{"formula": "CsZnDySe3 (orthorhombic, 153 K)", "source": "lab-measured", "unit cell": "a = 4.128 Å, b = 15.767 Å, c = 10.91 Å"}
{"formula": "CeMo6Se8 (R-3, rhombohedral, hexagonal axes)", "source": "lab-measured", "unit cell": "a = 9.49 Å, c = 11.98 Å"}
{"formula": "NaBaB5O9", "source": "lab-measured", "unit cell": "a = 6.577 Å, b = 13.872 Å, c = 8.371 Å"}
{"formula": "ZrI4 (monoclinic)", "source": "lab-measured", "unit cell": "a = 8.356 Å, b = 8.326 Å, c = 17.926 Å"}
{"formula": "Fe3O4", "source": "lab-measured", "unit cell": "a = 8.38 Å"}
{"formula": "CuInSSe (F-43m, film, sphalerite, cubic sphalerite subcell, spray pyrolysis)", "source": "lab-measured", "unit cell": "a = 5.66 Å"}
{"formula": "FeO(OH) (goethite, Pbnm setting)", "source": "lab-measured", "unit cell": "a = 4.62 Å, b = 9.95 Å, c = 3.01 Å"}
{"formula": "MgFe2O4 (Fd-3m, spinel)", "source": "lab-measured", "unit cell": "a = 8.387 Å"}
{"formula": "BaS (Fm-3m, rock-salt (B1))", "source": "lab-measured", "unit cell": "a = 6.363 Å"}
{"formula": "Pb2Te3O8 (orthorhombic, axis setting with a = 714, c = 1949 pm)", "source": "lab-measured", "unit cell": "b = 18.77 Å"}
{"formula": "CsGaSe2 (CsGaSe2-II (low temperature), KInS2 type)", "source": "lab-measured", "unit cell": "a = 11.046 Å, b = 11.051 Å, c = 16.827 Å"}
{"formula": "V(PO3)3", "source": "lab-measured", "unit cell": "a = 13.223 Å, b = 6.38 Å, c = 10.643 Å"}